| Crystal | Band gap (eV) |
|---|---|
| Sb2Os | 0.2 |
| Be5Os | 0 |